Laboratory data

[measured] CdS (hexagonal 6mm, clamped, in the basal plane): static permittivity = 9.01
[measured] PbO (at 2 MHz, 298 K): static permittivity = 25.9